composition	defect level below the conduction band (experimental) [meV]
SiC (4H, donor, cubic C site, for N)	126
AlN (film, donor, thermal activation energy, for Si)	86
AlN (donor, for Si)	62
SiC (P63mc, 4H, donor, N-doped 6e16 cm-3, for N, 298 K)	33
GaP (isoelectronic trap, nearest-neighbour NN1 pair, electron binding energy, for N pair)	120
GaN (P63mc, wurtzite, donor, O on N site, from fit to magnetic-field splitting, for O, 4.2 K)	32
Si (donor, for As)	54
ZnO (donor, for In)	63
GaP (donor, P site, from lowest conduction band minimum X1, for S)	107
CuInS2 (film, donor, for S vacancy)	44
GaN (shallow donor, Ga site, strain-free bulk, for Si)	30
Si (substitutional donor, +/0, for P)	45
In0.32Ga0.68P (film, donor, DX center binding energy, approximate, from temperature dependence of series resistance, for S)	135
Si (donor, excited state 2p0, for P)	12
SiC (6H, donor, quasicubic (k2) C site, thermal ionization, for N)	142
Ge (donor, ground-state ionization energy, for P)	12
Ge (donor, ground state, for P)	13
GaP (donor, P site, low temperature, for S)	107
Si (double donor, +/2+, isolated tetrahedral, 1s(A1) ground state, for Se)	593
SiC (P63mc, film, 4H, donor, hexagonal site, N concentration 3e15 cm-3, for N)	59
ZnO (P63mc, wurtzite, donor, bond-centred interstitial, liquid-helium temperature, for H)	53
Ge (donor, ground state 1s(A1), for P)	13
Si (donor, neutral, symmetry lower than tetrahedral, for S-related complex)	188
Si (neutral substitutional double donor, 1s(A1) ground state, for Te)	199